{"formula": "Pu (ideal, residual resistivity subtracted, 295 K)", "source": "measured", "resistivity [μΩ cm]": 143}
{"formula": "La (fcc, 298 K)", "source": "measured", "resistivity [μΩ cm]": 70}
{"formula": "W (Im-3m, α, bcc A2, 298 K)", "source": "measured", "resistivity [μΩ cm]": 5.4}
{"formula": "Pt (99.99% purity, 293 K)", "source": "measured", "resistivity [μΩ cm]": 10.6}
{"formula": "Pt (Fm-3m, fcc, 273 K)", "source": "measured", "resistivity [μΩ cm]": 9.8}
{"formula": "TiSi2 (298 K)", "source": "measured", "resistivity [μΩ cm]": 18}
{"formula": "Nb (Im-3m, bcc, 293 K)", "source": "measured", "resistivity [μΩ cm]": 14.6}
{"formula": "YB6 (293 K)", "source": "measured", "resistivity [μΩ cm]": 40.5}
{"formula": "Tb (along a, 298 K)", "source": "measured", "resistivity [μΩ cm]": 123.5}
{"formula": "Fe0.737Al0.097Si0.166", "source": "measured", "resistivity [μΩ cm]": 85}
{"formula": "Cu0.683Ni0.317 (fcc solid solution)", "source": "measured", "resistivity [μΩ cm]": 40.5}
{"formula": "Fe (commercially pure metal, 293 K)", "source": "measured", "resistivity [μΩ cm]": 10.1}